Values from experiment

composition, source, unit cell
"Np (γ, bcc, phase stable 577-637 °C)", measured, a = 3.518 Å
"Ba0.8Dy0.2CoO3 (powder, orthorhombic, nominal oxygen content)", measured, "a = 5.4 Å, b = 5.72 Å, c = 7.58 Å"
"NbC0.884 (fcc, 771 K)", measured, a = 4.483 Å
"VBe2 (P63/mmc, C14)", measured, "a = 4.4 Å, c = 7.14 Å"
"CrI3 (hexagonal, CrCl3 type)", measured, "a = 6.86 Å, c = 19.88 Å"
"RbPdF3 (Pm-3m, cubic perovskite)", measured, a = 4.298 Å
"Na (Im-3m, bcc, 298 K)", measured, a = 4.3 Å
K3BP3O9(OH)3 (monoclinic), measured, "a = 24.546 Å, b = 7.363 Å, c = 14.062 Å"
"BaO (stoichiometric, 298 K)", measured, a = 5.539 Å
"Pd72Se14Zn14 (P4/mmm, powder, AsPd5Tl type)", measured, "a = 3.952 Å, c = 6.914 Å"
"RuS2 (Pa-3, pyrite, 298 K)", measured, a = 5.6 Å
Ca5Si6O16(OH)2(H2O)7 (tobermorite-14A), measured, "a = 6.735 Å, b = 7.425 Å, c = 27.987 Å"
"Bi2SrNaNb3O12 (I4/mmm, Aurivillius n=3)", measured, "a = 3.901 Å, c = 32.926 Å"
"Pd5Sb3 (P63/mmc, Ni2In type, 660 °C phase)", measured, "a = 4.45 Å, c = 5.83 Å"
"Cs2NpCl6 (P-3m1, K2GeF6 type)", measured, "a = 7.46 Å, c = 6.03 Å"
"LiNi0.6Co0.2Mn0.2O2 (powder, LiNiO2 type, fired 560 C then 920 C)", measured, "a = 2.868 Å, c = 14.149 Å"
"CuZn (Im-3m, β, A2, 1144 K)", measured, a = 2.991 Å
"Cd3As2 (P42/nmc, α'', tetragonal, 750 K)", measured, "a = 9.036 Å, c = 12.661 Å"
"Pr (Im-3m, β, bcc, phase stable above 795 C)", measured, a = 4.13 Å
CeRh2Sn4, measured, "a = 18.591 Å, b = 4.494 Å, c = 7.252 Å"
"CrS1.17 (film, hexagonal)", measured, "a = 12 Å, c = 11.52 Å"
Ce4Pt12Sn25 (Im-3), measured, a = 12.281 Å
"FeBe2 (P63/mmc, C14)", measured, "a = 4.22 Å, c = 6.84 Å"
"Cs2NaMnF6 (R-3m, 12L elpasolite, Cs2NaCrF6 type, high-temperature form)", measured, "a = 6.265 Å, c = 30.54 Å"